| formula | refractive index, measured |
|---|---|
| NaH2PO4(H2O)2 (at 589 nm, single value given for biaxial crystal) | 1.4629 |
| PuO2 (at 671 nm) | 2.35 |